[experimental] TiC0.79 (298 K): resistivity = 101 μΩ cm